Measured properties

[lab-measured] NaAlSiO4 (nephelite, 298.15 K): standard entropy = 29.72 cal/(mol K)
[lab-measured] La2(SO4)3 (298 K): standard entropy = 67 cal/(mol K)
[lab-measured] Eu (298 K): standard entropy = 19.3 cal/(mol K)
[lab-measured] Fe0.877S (monoclinic pyrrhotite, 298 K): standard entropy = 14.5 cal/(mol K)
[lab-measured] AuF3 (298 K): standard entropy = 27.3 cal/(mol K)
[lab-measured] PbSe (298 K): standard entropy = 26.9 cal/(mol K)
[lab-measured] Tm2O3 (298 K): standard entropy = 33.4 cal/(mol K)
[lab-measured] Na2SO4 (orthorhombic, 298 K): standard entropy = 35.73 cal/(mol K)
[lab-measured] Sr(NO3)2(H2O)4 (298 K): standard entropy = 88.2 cal/(mol K)
[lab-measured] Cs (298 K): standard entropy = 20.33 cal/(mol K)
[lab-measured] AgF(H2O)2 (298 K): standard entropy = 41.8 cal/(mol K)
[lab-measured] Pb2SiO4 (298 K): standard entropy = 44.6 cal/(mol K)
[lab-measured] NiS (γ, extrapolated below 51 K, 298 K): standard entropy = 12.66 cal/(mol K)
[lab-measured] Rh (298 K): standard entropy = 7.6 cal/(mol K)
[lab-measured] Ir (Fm-3m, fcc, 298 K): standard entropy = 8.48 cal/(mol K)
[lab-measured] HgCl (298 K): standard entropy = 22.8 cal/(mol K)